Measured properties

When K0.47Na0.47Li0.06NbO3 (ceramic, perovskite, 298 K) is measured, the static permittivity is 500. When TiO2 (rutile, along a, 298 K) is measured, the static permittivity is 86. When CdTe (clamped) is measured, the static permittivity is 9.4. Researchers measured Be3Al2Si6O18 (beryl, in the basal plane) and found that its static permittivity is 7.58. Researchers measured Sr(NO3)2 (at 0.2 MHz, 292 K) and found that its static permittivity is 5.33. When Ba0.9Sr0.1TiO3 (P4mm, ceramic, tetragonal, at 1 kHz, submicron grains, 298 K) is measured, the static permittivity is 1387. When CaCO3 (calcite, along c) is measured, the static permittivity is 8.2. Researchers measured Ba0.6Sr0.4TiO3 (film, undoped polycrystalline film on Pt, annealed at 750 C) and found that its static permittivity is 450. When Ba0.725Ca0.275Fe0.5Nb0.5O3 (ceramic, at 6.3 GHz) is measured, the static permittivity is 62.4. Researchers measured CdCr2Se4 (spinel, 80 K) and found that its static permittivity is 14.9. When Pb0.93La0.07(Zr0.65Ti0.35)0.9825O3 (ceramic, at 10 kHz, 298 K) is measured, the static permittivity is 1570. Researchers measured Pb3Sc2WO9 (perovskite, 293 K) and found that its static permittivity is 2300. Researchers measured TiO2 (P42/mnm, rutile, at high radio frequency, approximate, beyond range of comparison liquids, in the basal plane) and found that its static permittivity is 89. When CdS (hexagonal, point group 6mm, constant stress, along c) is measured, the static permittivity is 10.3. Researchers measured SnO2 (P42/mnm, rutile, in the basal plane) and found that its static permittivity is 13.5. When MgO is measured, the static permittivity is 9.65. When CaCeO3 (298 K) is measured, the static permittivity is 21. Researchers measured K0.334Na0.666NbO3 (orthorhombic, at 10 kHz, pseudocubic direction, along [001], 298 K) and found that its static permittivity is 130. When ZnO (hexagonal, constant strain (clamped), in the basal plane) is measured, the static permittivity is 8.55. Researchers measured SiO (amorphous, film, evaporated film, Al electrodes) and found that its static permittivity is 6. When Ca3CoTa2O9 (ceramic, at microwave frequency) is measured, the static permittivity is 23. Researchers measured Na3AlF6 (cryolite) and found that its static permittivity is 8.13. Researchers measured Li2MoO4 (ceramic, microwave frequency, sintered at 540 °C) and found that its static permittivity is 5.5. Researchers measured Si3N4 (amorphous, film, PECVD silicon nitride from SiH4 and NH3, nominal composition SixNy) and found that its static permittivity is 6.8.